Measured properties

In the laboratory, NaBrO3 (P213, 298 K) shows a standard entropy of 129 J/(mol K).

According to lab measurements, NaF has a standard entropy of 52 J/(mol K).

In the laboratory, Ti (298 K) shows a standard entropy of 30.29 J/(mol K).

In the laboratory, SnO2 (tetragonal, 298 K) shows a standard entropy of 49.04 J/(mol K).

According to lab measurements, PbO (yellow, 298 K) has a standard entropy of 69 J/(mol K).

In the laboratory, MoO2Cl2 shows a standard entropy of 135.65 J/(mol K).

In the laboratory, MnCl2 (hexagonal, 298 K) shows a standard entropy of 118.2 J/(mol K).

According to lab measurements, NiAl2O4 (298 K) has a standard entropy of 98.4 J/(mol K).

In the laboratory, ZnF2(H2O)4 (includes residual entropy at 0 K, 298.15 K) shows a standard entropy of 225.8 J/(mol K).

In the laboratory, Ca2Pb (orthorhombic, 298 K) shows a standard entropy of 126.4 J/(mol K).

According to lab measurements, SnSe (298.15 K) has a standard entropy of 89.5 J/(mol K).

In the laboratory, Ca(ClO4)2 (298.15 K) shows a standard entropy of 233 J/(mol K).

In the laboratory, BaCl2(H2O) (298.15 K) shows a standard entropy of 166.9 J/(mol K).

In the laboratory, P4O10 (trigonal, 298 K) shows a standard entropy of 229 J/(mol K).

According to lab measurements, Te (α-Te, 298 K) has a standard entropy of 49.221 J/(mol K).

In the laboratory, ZrB2 (P6/mmm, 298 K) shows a standard entropy of 35.9 J/(mol K).

According to lab measurements, MgCO3 (298 K) has a standard entropy of 65 J/(mol K).

According to lab measurements, PbSe (second-law value extrapolated from high temperature, 298.15 K) has a standard entropy of 106.7 J/(mol K).

According to lab measurements, FeF3 (trigonal) has a standard entropy of 98 J/(mol K).

In the laboratory, U (α, 298 K) shows a standard entropy of 50.21 J/(mol K).

According to lab measurements, CdCl2 (trigonal) has a standard entropy of 115 J/(mol K).

According to lab measurements, NiFe2O4 (trevorite, 298 K) has a standard entropy of 140.9 J/(mol K).

According to lab measurements, Sr has a standard entropy of 56 J/(mol K).

In the laboratory, NH4HS shows a standard entropy of 97.49 J/(mol K).